## YBa2Cu3O7 (orthorhombic oxygen-deficient perovskite, zero resistance, slightly oxygen-deficient (O7-d))
Experimental results
superconducting temperature: -183 °C